formula, source, hyperfine field [T]
"Y3Fe5O12 (octahedral Fe3+ site, for Fe, 78 K)", lab-measured, 55
"FeF3 (low-temperature saturation value, for Fe)", lab-measured, 61.8
"Fe2O3 (powder, maghemite, minor phase in fine magnetite powder, sites not resolved, for Fe, 298 K)", lab-measured, 49.9
"Fe78Cr2B20 (amorphous, mean of distribution, metallic glass, for Fe, 298 K)", lab-measured, 23.5
"GdCo11.8Fe0.2B6 (18g site, for Fe, 4.2 K)", lab-measured, 7.5
"Tm3Fe5O12 (garnet, tetrahedral d site, crystalline, for Fe)", lab-measured, 48
"EuTe (ferromagnetic NNNN spin structure, for Eu)", lab-measured, 30.6
"Fe3C (θ, cementite, distribution peak, carbide phase in polished steel surface, for Fe, 298 K)", lab-measured, 21.5
"Gd2Co14B (8j1 site, for Co, 4.2 K)", lab-measured, 13.11
"Y2Fe14B (8j2 site, for Fe, 298 K)", lab-measured, 32.8
"Tm3Fe5O12 (garnet, high-field Tm c-site, in external field, for Tm)", lab-measured, 23
"Fe (dilute implanted 91mY impurity in Fe host, isomeric state, for Y, 0.01 K)", lab-measured, 30.7
"Pr2Fe14B (4g site, for Pr, NMR, 4.2 K)", lab-measured, 280.3
"Sm3Fe5O12 (Ia-3d, garnet, tetrahedral d site, first orientation (intensity 2 of 4:2:4), for Fe, 295 K)", lab-measured, 40.8
"YFe0.5Cr0.5O3 (powder, orthorhombic perovskite, octahedral site, sextet with 62% area, for Fe, 77 K)", lab-measured, 51
"FeF3 (rhombohedral (r-FeF3), for Fe)", lab-measured, 61.8
"Fe0.65Al0.35 (mean of broad hyperfine field distribution, low temperature, for Fe)", lab-measured, 14
"Co40Fe40Ni20 (powder, bcc, mean of field distribution, as mechanically alloyed, for Fe)", lab-measured, 33.09
"NpCl4 (for Np, 4.2 K)", lab-measured, 260
"Ni0.99Au0.01 (isolated Au impurity in ferromagnetic Ni, for Au, 16 K)", lab-measured, 29
"Fe2O3 (hematite, red pigment in mural fragment, for Fe, 298 K)", lab-measured, 51.3
"FeOOH (feroxyhyte (δ), sextet with 22% area, for Fe, 4.2 K)", lab-measured, 53.2
"PrFeO3 (Pnma, polycrystal, orthorhombic perovskite, single Fe site, for Fe, 298 K)", lab-measured, 51.5
"Mn1.08Bi (QHTP (quenched high-temperature phase), for Bi)", lab-measured, 120